Experimental results

According to lab measurements, Al (film, at 300 nm) has a refractive index of 0.25. According to lab measurements, Ge40S60 (amorphous, glass) has a refractive index of 2.3.